Band gap
- UCuSn: 0 eV
- tritin tetroxide (Sn₃O₄): 2.9 eV